Measured properties

Ag (approximate value) by measurement -> work function 4.7 eV